{"formula": "Be(OH)2 (β, 298 K)", "source": "measured", "heat capacity [J/(mol K)]": 62.1}
{"formula": "Ho (hexagonal close-packed, 273 K)", "source": "measured", "heat capacity [J/(mol K)]": 27}
{"formula": "MgO (Fm-3m, periclase, 298 K)", "source": "measured", "heat capacity [J/(mol K)]": 37.8}
{"formula": "SnNi3 (β, 298.15 K)", "source": "measured", "heat capacity [J/(mol K)]": 99.6}
{"formula": "Si3N4 (amorphous)", "source": "measured", "heat capacity [J/(mol K)]": 98}
{"formula": "B (283 K)", "source": "measured", "heat capacity [J/(mol K)]": 10.2}
{"formula": "CdI2 (298 K)", "source": "measured", "heat capacity [J/(mol K)]": 78.7}
{"formula": "Al2O3 (298 K)", "source": "measured", "heat capacity [J/(mol K)]": 77}
{"formula": "Nb (polycrystal, annealed, 296 K)", "source": "measured", "heat capacity [J/(mol K)]": 25.1}
{"formula": "CaHPO4(H2O)2 (298 K)", "source": "measured", "heat capacity [J/(mol K)]": 197}
{"formula": "Cu3As (domeykite)", "source": "measured", "heat capacity [J/(mol K)]": 102}
{"formula": "RbBr (298 K)", "source": "measured", "heat capacity [J/(mol K)]": 53.03}
{"formula": "UO3 (orthorhombic, 298 K)", "source": "measured", "heat capacity [J/(mol K)]": 81.67}
{"formula": "Sr", "source": "measured", "heat capacity [J/(mol K)]": 24.9}
{"formula": "Ta (bcc)", "source": "measured", "heat capacity [J/(mol K)]": 25.01}
{"formula": "Cu2O (mean over 0-100 C, 273 to 373 K)", "source": "measured", "heat capacity [J/(mol K)]": 66.6}